Laboratory data

| formula | resistivity [μΩ cm], experimental |
|---|---|
| Cu0.8897Al0.1103 (293 K) | 9.6 |
| Zr0.65Mo0.35 (amorphous, film) | 145 |
| Er (polycrystal, residual resistivity subtracted, 80 K) | 39 |
| W (residual resistivity subtracted, 295 K) | 5.3 |
| Ce | 83 |
| Cu0.854Zn0.146 (85 wt% Cu, 400 K) | 5.4 |
| Ag (Fm-3m, fcc) | 1.6 |
| Yb (fcc, 293 K) | 28 |
| Fe (293 K) | 11 |
| Rb2Pt(CN)4(FHF)0.40 (I4/mcm, conductivity along Pt chain, 298 K) | 435 |
| Cu (DC) | 1.7 |
| Tb (P63/mmc, hcp, 298 K) | 114 |
| Th (polycrystal, 1473.2 K) | 68 |
| Ti2AlN (ceramic) | 25 |
| TiB2 (39 and 59 deg to growth axis, 5 cm crystal, 298 K) | 6.6 |
| Mg (electrical conductivity, 293 K) | 4.3 |
| Pt (300 K) | 11 |
| Al82Mn18 (icosahedral, rapidly quenched, 298 K) | 270 |
| UAs (Fm-3m, NaCl type, 298 K) | 238 |
| Hf (bulk) | 31 |
| Rb (polycrystal, 100 K) | 3.4 |
| Mg (ideal, residual resistivity subtracted, 100 K) | 0.89 |
| V (300 K) | 20 |
| Ta (273 K) | 12 |